Measured properties

## MoSe1.91 (298.15 K)
Experimental results
formation enthalpy: -209 kJ/mol

## KCN (I, 298.15 K)
Experimental results
formation enthalpy: -113 kJ/mol

## CdO
Experimental results
formation enthalpy: -256 kJ/mol

## BeSeO4 (298 K)
Experimental results
formation enthalpy: -892 kJ/mol

## As2S3 (orpiment, 298.15 K)
Experimental results
formation enthalpy: -96 kJ/mol

## Hg2F2 (I4/mmm, 298.15 K)
Experimental results
formation enthalpy: -485 kJ/mol

## H2SeO4 (orthorhombic, 298 K)
Experimental results
formation enthalpy: -538 kJ/mol

## InSb (F-43m, zincblende, 298 K)
Experimental results
formation enthalpy: -29 kJ/mol